Measured properties

[measured] HCl (β, face-centred cubic, 118.5 K): unit cell = a = 5.482 Å
[measured] Fe3O4 (magnetite, natural mineral from schist): unit cell = a = 8.391 Å
[measured] SrTe (Fm-3m, rock-salt (B1)): unit cell = a = 6.659 Å
[measured] Cu5Sn (Im-3m, β, A2, approximate composition; stable above 600 C): unit cell = a = 2.97 Å
[measured] La8NiGe5 (La8NiGe5 type): unit cell = a = 15.586 Å, b = 18.384 Å, c = 11.351 Å
[measured] Pb3Te0.667Ga3.334Ge1.999O14 (trigonal): unit cell = a = 8.529 Å, c = 5.073 Å
[measured] K3TaO8 (K3CrO8 type): unit cell = a = 6.79 Å, c = 7.9 Å
[measured] Sn (FCC): unit cell = a = 6.491 Å
[measured] Ba6La2Fe4O15 (P63mc): unit cell = a = 11.904 Å, c = 7.111 Å
[measured] ThCd2 (P6/mmm, AlB2 type): unit cell = a = 5.005 Å, c = 3.514 Å
[measured] HoBa2Cu3O7 (orthorhombic 123): unit cell = a = 3.821 Å
[measured] EuMg2 (P63/mmc, MgZn2 type (C14)): unit cell = a = 6.382 Å, c = 10.309 Å
[measured] Cd(NH3)6(ClO4)2 (Fm-3m, K2PtCl6 type (J1_1)): unit cell = a = 11.61 Å
[measured] Mo5SiB2 (I4/mcm, D81): unit cell = a = 6.013 Å, c = 11.03 Å
[measured] Gd(Al0.7Co0.3)2 (P63/mmc, C14): unit cell = a = 5.487 Å, c = 8.678 Å
[measured] Ga2Te5 (I4/m, tetragonal): unit cell = a = 7.913 Å, c = 6.848 Å
[measured] Eu(Rh0.85Ru0.15)4B4 (I41/acd, LuRu4B4 type): unit cell = a = 7.505 Å, c = 14.932 Å
[measured] Pb3(UO2)11O14: unit cell = a = 28.459 Å, b = 8.379 Å, c = 6.765 Å
[measured] KNaFeSi4O10 (phenaxite): unit cell = a = 6.98 Å, b = 8.24 Å, c = 9.98 Å
[measured] MoU2 (I4/mmm, MoSi2 type): unit cell = a = 3.43 Å
[measured] Bi12SiO20 (sillenite): unit cell = a = 10.104 Å
[measured] KH2PO4 (I-42d, paraelectric, F-4d2 setting of I-42d, Z = 8, 127 K): unit cell = a = 10.495 Å, c = 6.924 Å
[measured] Bi4V2O11 (α, orthorhombic, 298 K): unit cell = a = 5.53 Å, b = 5.61 Å, c = 15.3 Å
[measured] Li5SiAs3 (Fm-3m, fluorite type): unit cell = a = 6.055 Å